Researchers measured CaMgSi2O6 (C2/c, diopside, natural gem, Cr-bearing) and found that its density is 3.29 g/cm³.
When B (amorphous or monoclinic) is measured, the density is 2.32 g/cm³.
When SnS (herzenbergite, 298 K) is measured, the density is 5.197 g/cm³.
When KNbO2F (Pm-3m, cubic perovskite) is measured, the density is 4.67 g/cm³.
When Co(IO3)2(H2O)2 is measured, the density is 4.16 g/cm³.
When NaH (cubic) is measured, the density is 1.39 g/cm³.
Researchers measured Ca2P2O7(H2O)2 (P-1) and found that its density is 2.55 g/cm³.
Researchers measured K2ZrSi3O9(H2O) (P21/c, kostylevite, calculated from X-ray cell) and found that its density is 2.79 g/cm³.